Reported measurements

KCaI3 (Eu-doped) by measurement -> density 3.81 g/cm³
CaMn(BeOH)2Si5O13(H2O)2 (Pca21, chiavennite, directly measured, natural sample) by measurement -> density 2.64 g/cm³
ZnCl2 (I-42d, α, calculated from lattice parameters) by measurement -> density 3 g/cm³
GeNb3S6 (2H-NbS2 superstructure, hexagonal, calculated from lattice parameters) by measurement -> density 4.64 g/cm³
LaYbS3 (β, NdYbS3 type) by measurement -> density 5.79 g/cm³
NiSe2 (Pnnm, marcasite, from X-ray cell) by measurement -> density 6.73 g/cm³
CaSO4(H2O)2 (gypsum, massive (alabaster)) by measurement -> density 2.32 g/cm³
NH4NO3 (nitrammite) by measurement -> density 1.72 g/cm³
Ag (specific gravity relative to water at 4 C) by measurement -> density 10.5 g/cm³
K0.5Na0.5NbO3 (ceramic, monoclinic perovskite, X-ray density) by measurement -> density 4.54 g/cm³
CuFeS2 (tetragonal, 298 K) by measurement -> density 4.2 g/cm³
SrSO4 (celestite, specific gravity) by measurement -> density 4 g/cm³
Cu5HoS4 (hexagonal) by measurement -> density 5.5 g/cm³
Zr (P63/mmc, hcp, uncertain, 298 K) by measurement -> density 6.53 g/cm³
NiO (bunsenite) by measurement -> density 6.67 g/cm³
PtFe (P4/mmm, tetraferroplatinum) by measurement -> density 15.07 g/cm³
Pu (δ', 738 K) by measurement -> density 16 g/cm³
Na6Fe2(SO4)(CO3)4 (ferrotychite) by measurement -> density 2.79 g/cm³
Pu (β, body-centred monoclinic, X-ray density for Pu atomic weight 244, 423 K) by measurement -> density 18.28 g/cm³
NaFe3Al6Si6B3O30F (buergerite) by measurement -> density 3.31 g/cm³
Pt2FeCu (tulameenite, calculated from lattice constants) by measurement -> density 15.6 g/cm³
NaF (260 K) by measurement -> density 2.808 g/cm³
Ce (hcp) by measurement -> density 6.844 g/cm³
AsS (realgar, specific gravity of mineral) by measurement -> density 3.59 g/cm³